Ge (substitutional Cu, first acceptor level, 0/-, for Cu) by measurement -> defect level above the valence band 0.04 eV
GaP (acceptor (-/0), substitutional on cation site, for V) by measurement -> defect level above the valence band 1.55 eV
AlN (film, acceptor, approximate, for Mg) by measurement -> defect level above the valence band 0.5 eV
Si (donor, emission activation energy, T^2 prefactor, field 1e4 V/cm, for Co) by measurement -> defect level above the valence band 0.352 eV
Si (double donor, interstitial Ti, trap H180, apparent activation energy, for Ti) by measurement -> defect level above the valence band 0.29 eV
GaAs (acceptor, one of five levels, for Cu) by measurement -> defect level above the valence band 0.24 eV
Si (acceptor, lower of two levels, for Pt) by measurement -> defect level above the valence band 0.42 eV
Si (electron-irradiated p-type, optical threshold, for interstitial-boron complex, 21 K) by measurement -> defect level above the valence band 0.45 eV
C (diamond, substitutional acceptor, type IIb, approximate, for B) by measurement -> defect level above the valence band 0.35 eV
Al0.12Ga0.88N (film, acceptor, activation energy, Mg concentration 3e18 cm-3, before irradiation, for Mg) by measurement -> defect level above the valence band 0.17 eV
Si (shallow acceptor, for Al) by measurement -> defect level above the valence band 0.072 eV
Si (acceptor, neutron-irradiated and annealed Si:Al, approximate, for Al-related radiation defect complex (A1)) by measurement -> defect level above the valence band 0.03 eV
InP (acceptor, Cr-doped grown crystals, for Cr) by measurement -> defect level above the valence band 1 eV
Cu2O (film, acceptor, taken as twice the conductivity activation energy, for Cu vacancy) by measurement -> defect level above the valence band 0.3 eV
Si (for Ag-H complex) by measurement -> defect level above the valence band 0.38 eV
Cd0.9Mn0.1Te (shallow acceptor, for Au) by measurement -> defect level above the valence band 0.18 eV
Si (at the Si-SiO2 interface, lower interface-state density peak, for dangling bond (P_b center)) by measurement -> defect level above the valence band 0.3 eV
Si (donor, interstitial Fe, substitutional Al, configuration 1, for Fe-Al pair) by measurement -> defect level above the valence band 0.2 eV
InSb (F-43m, zincblende, acceptor, Cu0, for Cu) by measurement -> defect level above the valence band 0.028 eV
Si (Fd-3m, diamond structure, acceptor, for In) by measurement -> defect level above the valence band 0.16 eV
Si (donor, interstitial-substitutional pair, activation energy, for CrGa pair) by measurement -> defect level above the valence band 0.48 eV
C (diamond, substitutional Ni, 0/- transition (acceptor), for Ni) by measurement -> defect level above the valence band 3 eV
Ge (substitutional Cu, level H4, p-type, for Cu) by measurement -> defect level above the valence band 0.33 eV
Si (donor, configuration 2, metastable at room temperature, for Fe-Ga pair) by measurement -> defect level above the valence band 0.14 eV